Measured properties

[measured] Cr0.1Ti0.9 (polycrystal, for Cr, 1198 to 1453 K): activation energy of diffusion = 40.2 kcal/mol
[measured] Tl (beta, for Tl, 503 to 553 K): activation energy of diffusion = 20.7 kcal/mol
[measured] Au0.525Cd0.475 (Pm-3m, B2, for Au, 623 to 873 K): activation energy of diffusion = 28.1 kcal/mol
[measured] Zr (β, chemical diffusion, for H, 1143 to 1373 K): activation energy of diffusion = 8.54 kcal/mol
[measured] Be (for Ag, along c, 923 to 1173 K): activation energy of diffusion = 39.3 kcal/mol
[measured] RbAl11O17 (β-alumina, M+ self-diffusion, ideal formula, actual has excess M+, for Rb, in the basal plane, 473 to 673 K): activation energy of diffusion = 7.18 kcal/mol
[measured] Ag (for In, 886 to 1209 K): activation energy of diffusion = 40.63 kcal/mol
[measured] Tl (for Tl, in the basal plane): activation energy of diffusion = 22.6 kcal/mol
[measured] Cu0.8Ni0.1Zn0.1 (for Zn, 1073 to 1173 K): activation energy of diffusion = 47 kcal/mol
[measured] Ag (infinite dilution, for Ru): activation energy of diffusion = 65.8 kcal/mol
[measured] Ni0.9344Nb0.0656 (for Ni, 1303 to 1503 K): activation energy of diffusion = 67.1 kcal/mol
[measured] Ni (below 1 at% Mn, for Mn): activation energy of diffusion = 67.1 kcal/mol
[measured] Fe (γ, for Ni, 1403 to 1653 K): activation energy of diffusion = 66.6 kcal/mol
[measured] U (Im-3m, γ, for U, 1053 to 1353 K): activation energy of diffusion = 26.7 kcal/mol
[measured] CoO (in 1 atm O2, for Co): activation energy of diffusion = 34.5 kcal/mol
[measured] Co (polycrystal, ferromagnetic, for Ni, 1045 to 1321 K): activation energy of diffusion = 64.3 kcal/mol